Values from experiment

Experiments find that (Mg0.4Fe0.6)2SiO4 (Fd-3m, spinel, in vacuum, from Grüneisen-theory fit to measured volumes, 759 K) has a volume thermal expansion coefficient of 25.8 10⁻⁶/K. Experiments find that Y has a volume thermal expansion coefficient of 31.7 10⁻⁶/K. Experiments find that ZrMo2O8 (trigonal, 298 to 473 K) has a volume thermal expansion coefficient of 80.4 10⁻⁶/K. Experiments find that Fe2SiO4 (γ, 298 K) has a volume thermal expansion coefficient of 21.3 10⁻⁶/K. Experiment gives Hg (solid, solid near melting point) a volume thermal expansion coefficient of 171 10⁻⁶/K. Experiment gives KI (mean over range printed as 0-79 C) a volume thermal expansion coefficient of 125 10⁻⁶/K. Experiments find that AgGaTe2 (I-42d, powder, chalcopyrite, 667 K) has a volume thermal expansion coefficient of 18.04 10⁻⁶/K. Experiments find that Ni (three times linear coefficient) has a volume thermal expansion coefficient of 40 10⁻⁶/K. Experiment gives Ni (273 to 1073 K) a volume thermal expansion coefficient of 52.2 10⁻⁶/K. Experiments find that TaVO5 (Pnma, orthorhombic, above 600 C) has a volume thermal expansion coefficient of -21.9 10⁻⁶/K. Experiment gives MgO (1073 K) a volume thermal expansion coefficient of 45 10⁻⁶/K. Experiment gives MgSiO3 (high-pressure clinoenstatite, 300 K) a volume thermal expansion coefficient of 26.4 10⁻⁶/K. Experiments find that Hg (solid, solid at melting point) has a volume thermal expansion coefficient of 171 10⁻⁶/K. Experiment gives Hg (solid, 210.55 K) a volume thermal expansion coefficient of 153 10⁻⁶/K. Experiment gives BiI3 (79 to 194 K) a volume thermal expansion coefficient of 110 10⁻⁶/K. Experiment gives Mg2SiO4 (700 K) a volume thermal expansion coefficient of 34.8 10⁻⁶/K. Experiment gives CsCdF3 (Pm-3m, perovskite (cubic), 298 K) a volume thermal expansion coefficient of 44.1 10⁻⁶/K. Experiment gives MgO (Fm-3m, periclase, 1300 K) a volume thermal expansion coefficient of 47.1 10⁻⁶/K. Experiments find that CsCl (Pm-3m, CsCl type, 298 K) has a volume thermal expansion coefficient of 139.5 10⁻⁶/K. Experiments find that ZnF2 (P42/mnm, rutile, 723 K) has a volume thermal expansion coefficient of 41.6 10⁻⁶/K. Experiments find that PbTiO3 (tetragonal perovskite, 298 to 763 K) has a volume thermal expansion coefficient of -19.9 10⁻⁶/K. Experiments find that SiO2 (β-quartz, unit-cell expansion, mean over range, 873 to 1173 K) has a volume thermal expansion coefficient of -6 10⁻⁶/K. Experiment gives NaBr (mean over range, 194 to 273 K) a volume thermal expansion coefficient of 119 10⁻⁶/K. Experiment gives NaCl (750 K) a volume thermal expansion coefficient of 166 10⁻⁶/K.